Values from experiment

composition, source, heat capacity [J/(mol K)]
"SiO2 (amorphous, fused silica)", measured, 48
"CdTe (F-43m, zincblende)", measured, 50.64
Cu (290 K), measured, 24.58
AgCl (323 K), measured, 54.4
Gd3Ga5O12 (Nd-doped), measured, 384.8
NH4I (298 K), measured, 82
"HfB2 (P6/mmm, AlB2 type)", measured, 49.45
"Fe (pure, 293 K)", measured, 25.2
Al (293 K), measured, 25.3
"Rb (Im-3m, bcc, 273 K)", measured, 28.62
PbF2 (298 K), measured, 72.285
LiYF4 (scheelite), measured, 136